compound	unit cell (measured)
GdCo5 (hexagonal)	a = 4.97 Å, c = 3.97 Å
LaRhSi3 (I4mm, powder, BaNiSn3 type)	a = 4.269 Å, c = 9.829 Å
HgTe (zincblende, 77 K)	a = 6.461 Å
Ti7S12 (R-3m, 12R)	c = 34.326 Å
La3Ge1.48Se7 (hexagonal)	a = 10.766 Å, c = 6.08 Å
In2Te3 (F-43m, α)	a = 6.163 Å
ZnIn2S4 (polytype XXIVb)	c = 296.16 Å
Co (cubic)	a = 3.561 Å
Sr2IrO3.96 (oxygen-deficient, delta about 0.04, 90 K)	a = 5.481 Å, c = 25.815 Å
MnNb2Se4 (P6322, powder, Fe1/2NbSe2 type)	c = 13.165 Å
Ag2CdGeS4 (orthorhombic)	c = 6.548 Å
(NH3)K3C60 (bco)	a = 14.971 Å, b = 14.895 Å, c = 13.678 Å